Reported measurements

GaAs (out-diffusion from Cr-doped semi-insulating substrate, capless anneal, for Cr) | measured | diffusion prefactor D0 630000 cm²/s
Si (for Si) | measured | diffusion prefactor D0 560 cm²/s
SrO (for Sr, 1723 to 1873 K) | measured | diffusion prefactor D0 252 cm²/s
Sn (I41/amd, β, for Sn, along c, 433 to 499 K) | measured | diffusion prefactor D0 7.7 cm²/s
Zr (Im-3m, polycrystal, β, for Mo, 1173 to 1473 K) | measured | diffusion prefactor D0 0.036 cm²/s
Fe (for H) | measured | diffusion prefactor D0 0.01 cm²/s
Ni (for Ni) | measured | diffusion prefactor D0 1.3 cm²/s
U0.05Zr0.95 (γ, interdiffusion, for Zr, 1223 to 1348 K) | measured | diffusion prefactor D0 0.087 cm²/s
Fe0.9891V0.0109 (polycrystal, γ, for Fe, 1373 to 1573 K) | measured | diffusion prefactor D0 0.53 cm²/s
Fe0.951Mn0.049 (polycrystal, for Mn, 983 to 1573 K) | measured | diffusion prefactor D0 0.017 cm²/s
Si (substitutional carbon, for C) | measured | diffusion prefactor D0 0.33 cm²/s
Fe0.98Sb0.02 (chemical diffusion, for Sb, 973 to 1223 K) | measured | diffusion prefactor D0 0.022 cm²/s
Ni (for Co, 1335 to 1696 K) | measured | diffusion prefactor D0 2.8 cm²/s
Sn (I41/amd, β, tetragonal, for Sn, along c) | measured | diffusion prefactor D0 7.7 cm²/s
Cr0.141Fe0.859 (polycrystal, bcc, for Ni) | measured | diffusion prefactor D0 0.016 cm²/s
Si (substitutional-limited, for Au, 973 to 1573 K) | measured | diffusion prefactor D0 0.0027 cm²/s
Ni0.717Sb0.283 (polycrystal, β, for Ni, 873 to 1272 K) | measured | diffusion prefactor D0 0.00054 cm²/s
Ag2HgI4 (polycrystal, α, for Hg, 323 to 433 K) | measured | diffusion prefactor D0 0.005 cm²/s
SiO2 (amorphous, for Au) | measured | diffusion prefactor D0 1.5e-07 cm²/s
Cr0.236Ni0.764 (polycrystal, for Cr, 1286 to 1536 K) | measured | diffusion prefactor D0 7.4 cm²/s
Si (for B, 973 to 1473 K) | measured | diffusion prefactor D0 5.1 cm²/s
In0.18Ga0.82As (for Zn) | measured | diffusion prefactor D0 0.0021 cm²/s
Cr0.218Ni0.782 (for Cr) | measured | diffusion prefactor D0 0.21 cm²/s
Cu (vacancy mechanism, for Ni) | measured | diffusion prefactor D0 2.3 cm²/s